Experimental results

composition & method & valence band width [eV] \\
\hline
Co2MnSn (Fm-3m, L2_1, approximate, measured from Fermi level) & experiment & 6 \\
Al (occupied bandwidth (Fermi energy)) & experiment & 11 \\
ZnS (Γ1 valence band bottom to valence band top) & experiment & 14 \\
GaAs & experiment & 13 \\